Values from experiment

(Mo0.4Ru0.6)80P20 (amorphous, metallic glass, calorimetric) | experimental | Debye temperature 267 K
Au (from heat capacity near half the Debye temperature, calorimetric) | experimental | Debye temperature 180 K
Lu (P63/mmc, hcp, calorimetric) | experimental | Debye temperature 166 K
GaSb (cubic) | experimental | Debye temperature 240 K
W (cubic) | experimental | Debye temperature 390 K
TaC (powder, bulk particles about 300 nm in size, diffraction, 7 to 273 K) | experimental | Debye temperature 489 K
LiNbO3 (R3c) | experimental | Debye temperature 503 K
Ba8Au4.10Si41.90 (type-I clathrate, fit including Einstein modes, calorimetric) | experimental | Debye temperature 358 K